{"formula": "Fe (from Mössbauer recoil-free fraction)", "source": "measured", "Debye temperature [K]": 490}
{"formula": "BaF2 (Fm-3m, fluorite, low-temperature limit)", "source": "measured", "Debye temperature [K]": 286}
{"formula": "Sb (fitted to heat capacity near half the Dulong-Petit value, calorimetric)", "source": "measured", "Debye temperature [K]": 200}
{"formula": "AgGaTe2", "source": "measured", "Debye temperature [K]": 212}
{"formula": "LuAl2 (Fd-3m, MgCu2 type, calorimetric)", "source": "measured", "Debye temperature [K]": 384}
{"formula": "FeS2 (low-temperature limit, calorimetric)", "source": "measured", "Debye temperature [K]": 645}
{"formula": "InBi (P4/nmm, B10 tetragonal, low-temperature limit, calorimetric)", "source": "measured", "Debye temperature [K]": 140}
{"formula": "MnO (derived from measured elastic moduli at T, elastic, 500 K)", "source": "measured", "Debye temperature [K]": 519}
{"formula": "PbI2 (P-3m1, CdI2 type, Hill average of single-crystal elastic constants, elastic, 298 K)", "source": "measured", "Debye temperature [K]": 99.4}
{"formula": "EuSO4 (Pnma, BaSO4 type, from Mössbauer spectrum)", "source": "measured", "Debye temperature [K]": 129}
{"formula": "Zn (low-temperature limit, calorimetric)", "source": "measured", "Debye temperature [K]": 321}
{"formula": "Nb3Sn (calorimetric)", "source": "measured", "Debye temperature [K]": 228}
{"formula": "K (low-temperature limit, calorimetric, 0 K)", "source": "measured", "Debye temperature [K]": 89}
{"formula": "Kr (solid, T = 0 limit, heat capacity corrected to fixed volume, calorimetric, 0 K)", "source": "measured", "Debye temperature [K]": 71.9}
{"formula": "ZnSe (extrapolated to 0 K, calorimetric)", "source": "measured", "Debye temperature [K]": 271.7}
{"formula": "Lu2O3 (Ia-3, polycrystal, Mn2O3 type, 96% dense, elastic, 293 K)", "source": "measured", "Debye temperature [K]": 376.1}